Values from experiment

Measurements on YCo5 (P6/mmm, CaCu5 type, Ku, easy axis c) yield a magnetic anisotropy constant of 5.5 MJ/m³.

By experiment, one obtains for Mn0.52Zn0.40Fe2.08O4 (cubic, K1, 298 K) a magnetic anisotropy constant of -0.0001 MJ/m³.

Measurements on CrO2 (tetragonal) yield a magnetic anisotropy constant of 0.037 MJ/m³.

By experiment, one obtains for Ni (furnace cooled, 298 K) a magnetic anisotropy constant of -0.0056 MJ/m³.

Measurements on Fe0.105Co0.397Ni0.498 (K1; composition converted from mass %, 293 K) yield a magnetic anisotropy constant of -0.0072 MJ/m³.

Measurements on Co (film, electrodeposited, 0.017 um thick; constant depends on thickness) yield a magnetic anisotropy constant of 0.82 MJ/m³.

Measurements on CoFe2O4 (spinel, 473 K) yield a magnetic anisotropy constant of 0.0066 MJ/m³.

Measurements on Mn0.45Zn0.35Fe2.20O4 (90 K) yield a magnetic anisotropy constant of -0.0038 MJ/m³.

Measurements on FePt (P4/mmm, film, L1_0, uniaxial Ku, MBE film grown at 300 C on Pt underlayer) yield a magnetic anisotropy constant of 1.5 MJ/m³.

By experiment, one obtains for Ni0.20Fe2.80O4 (298 K) a magnetic anisotropy constant of -0.0067 MJ/m³.

Measurements on Zn0.48Fe2.52O4 (K1, 290 K) yield a magnetic anisotropy constant of -0.0012 MJ/m³.

Measurements on Co (P63/mmc, hcp, uniaxial magnetocrystalline anisotropy, rounded value, along c) yield a magnetic anisotropy constant of 0.6 MJ/m³.

Measurements on Fe3O4 (spinel) yield a magnetic anisotropy constant of -0.0107 MJ/m³.

By experiment, one obtains for Fe0.157Co0.247Ni0.596 (K1; composition converted from mass %, 671 K) a magnetic anisotropy constant of -0.0003 MJ/m³.

Measurements on Co (hexagonal, 298 K) yield a magnetic anisotropy constant of 0.53 MJ/m³.

Measurements on Mn0.57Ni0.20Fe2.20O4 (90 K) yield a magnetic anisotropy constant of -0.0095 MJ/m³.